Laboratory data

composition, source, refractive index
Au (at 650 nm), experimental, 0.15
"S (at 589 nm, optically biaxial crystal, middle principal value)", experimental, 2
"Ca12Al14O33(H2O) (cubic, hydrated C12A7, about 1.4 wt% water)", experimental, 1.6
"Rb2Co(SO4)2(H2O)6 (monoclinic, middle principal value)", experimental, 1.5
"Se (at 1060 nm, along c, 298 K)", experimental, 3.6
"Mn2SiO4 (at 589 nm, tephroite, least principal value)", experimental, 1.8
"SiO2 (amorphous, film, at 632.8 nm, deposited from SiCl2H2 + N2O at 900 C, contains some Cl)", experimental, 1.5
"Nb2O5 (film, at 488 nm)", experimental, 2.2
"Ca4B6O8Cl(OH)9 (at 589 nm, solongoite, least principal value)", experimental, 1.5
"Li2B4O7 (at 365.015 nm, along c, 298 K)", experimental, 1.6
Si (infrared), experimental, 3.4
GaP (at 3390 nm), experimental, 3
"Al2(SO4)3(H2O)12.5 (at 589 nm, alunogen, dehydrated by heating to 75 C, water content approximate, middle principal value)", experimental, 1.5
"MgCO3 (at 589 nm, trigonal, least principal value)", experimental, 1.5
"KCN (Fm-3m, at 589 nm, cubic)", experimental, 1.4
"(NH4)2Mn(SO4)2(H2O)6 (at 589 nm, Tutton's salt, least principal value)", experimental, 1.5